Measured properties

Experiments find that Pb0.8Sn0.2Te (3.1e+19 carriers per cm³, p-type, 4.9e-4 at.% Ag, Hall, 300 K) has a hole mobility of 250 cm²/(V s). Experiments find that SnTe (film, 3e+19 carriers per cm³, p-type, doped with 0.8 wt% Ge, 298 K) has a hole mobility of 1150 cm²/(V s). Experiments find that InP (F-43m, zincblende, p-type, from fit to measured temperature dependence, Hall, 300 K) has a hole mobility of 150 cm²/(V s). Experiment gives Ge (low field) a hole mobility of 1900 cm²/(V s). Experiment gives Si (low doping, low field, 298 K) a hole mobility of 500 cm²/(V s). Experiments find that GaN (film, 2e+16 carriers per cm³, p-type, Mg-doped CVD film on c-sapphire, AlN buffer, approximate, 300 K) has a hole mobility of 8 cm²/(V s). Experiments find that GaN has a hole mobility of 30 cm²/(V s). Experiment gives Bi2Se3 (R-3m, trigonal) a hole mobility of 40 cm²/(V s). Experiment gives Sb2Te3 (film, 9.1e+19 carriers per cm³, p-type, in film plane, (015)-oriented film, 298 K) a hole mobility of 19 cm²/(V s). Experiments find that CuGaSe2 (film, 5.5e+15 carriers per cm³, recrystallized with 60 mg AgBr vapour at 500 C, Hall, 298 K) has a hole mobility of 6.7 cm²/(V s). Experiments find that Si (intrinsic, approximate value, 300 K) has a hole mobility of 475 cm²/(V s). Experiment gives InAs (F-43m, zincblende, acceptor density about 1e15 cm-3, 300 K) a hole mobility of 480 cm²/(V s).